Sn3O4 has a 2.9 eV band gap. KGaSnS4 is a semiconductor with a band gap of 2.1 eV.